Experimental results

## SrCoO2.5 (brownmillerite)
Measured results
magnetic order: antiferromagnetic

## TmRh4B4 (P42/nmc, CeCo4B4 type)
Measured results
magnetic order: antiferromagnetic

## CrSb (hexagonal, NiAs-related)
Measured results
magnetic order: antiferromagnetic

## Tb1.2Mo6S8 (rhombohedral)
Measured results
magnetic order: antiferromagnetic

## Bi2Sr2CaCu2O8 (undoped insulating parent, no excess oxygen)
Measured results
magnetic order: antiferromagnetic

## Fe0.3333TiS2
Measured results
magnetic order: ferromagnetic

## BaCu3V2O8(OH)2 (C2/m, vesignieite, non-collinear 120 degree, q = 0)
Measured results
magnetic order: antiferromagnetic

## GdCo3 (R-3m, PuNi3 type)
Measured results
magnetic order: ferrimagnetic